CuCr₂S₄ is a metal (E_g = 0 eV).

What is the band gap of Cs₂Cr₃As₃? It has none, as it is a metal.